| composition | magnetic order, experimental |
|---|---|
| ErBa2Cu3O7 (rare-earth sublattice) | antiferromagnetic |
| TbBi (Fm-3m) | antiferromagnetic |
| V6O13 | antiferromagnetic |
| SmPtSi (I41md, LaPtSi type) | antiferromagnetic |
| Li5OsO6 (C2/m) | antiferromagnetic |
| NpAs (Fm-3m, NaCl type) | antiferromagnetic |
| Nd0.5Bi0.5MnO3 (Pnma, orthorhombic perovskite, with competing weak ferromagnetism) | antiferromagnetic |
| SmPdSn | antiferromagnetic |
| Tl0.8Fe1.6Se2 (245 type, ordered Fe vacancies (ThCr2Si2-type fundamental cell)) | antiferromagnetic |
| FeRh (becomes ferromagnetic above about 300 K) | antiferromagnetic |
| KMnF3 (canted, weak ferromagnetic component at low temperature) | antiferromagnetic |
| Ca2RuO4 (n = 1 Ruddlesden-Popper) | antiferromagnetic |
| SmBa2Cu3O7 (rare-earth sublattice, superconducting, slightly oxygen-deficient) | antiferromagnetic |
| Fe (polycrystal, α, 4.2 K) | ferromagnetic |
| TmCo4B4 | antiferromagnetic |
| Ge0.48Mn0.52 (amorphous, film) | ferromagnetic |